Laboratory data

composition & method & work function [eV] \\
\hline
Ru ((001) face, macroscopic work function) & experiment & 5.5 \\
Ga (average over several experimental determinations) & experiment & 4 \\
Ba (photoelectric, photocathode table) & experiment & 2.5 \\
Fe (γ) & experiment & 4.7 \\
Mg ((0001) face, hcp) & experiment & 3.9 \\
Ga (A11) & experiment & 4.1 \\
Mo & experiment & 4.8 \\
Mg (film, film on glass) & experiment & 3.6 \\
Mg (P63/mmc, hcp) & experiment & 3.6 \\
Ga (metallic) & experiment & 4.2 \\
Rb (W0 in W = W0 + alpha T, extrapolated to 0 K) & experiment & 2.1 \\
Mo (one particular crystal face) & experiment & 4.5 \\
LaB6 & experiment & 2.7 \\
In (face-centered tetragonal) & experiment & 3.8 \\
Sr (Fm-3m, fcc) & experiment & 2.4 \\
W ((310) face, cold field emitter) & experiment & 4.3 \\
Hf (film) & experiment & 3.6 \\
LaB6 & experiment & 2.7 \\
Ca (average of many determinations) & experiment & 2.8 \\
Zr & experiment & 4 \\
Ba & experiment & 2.6 \\
Pt & experiment & 6.1 \\
Au & experiment & 5.3 \\
CeB6 (Richardson plot) & experiment & 2.6 \\
Pt (Fm-3m, (100) face, fcc) & experiment & 5.8 \\
Te & experiment & 4.7 \\
Th & experiment & 3.7 \\
Ti (W0 in W = W0 + alpha T, extrapolated to 0 K) & experiment & 3.9 \\
Ta2O5 & experiment & 4.6 \\
Ag (873 K) & experiment & 4.6 \\
Sn (film, deposited at 77 K, annealed at 260 K) & experiment & 4.3 \\
Ni & experiment & 5.4 \\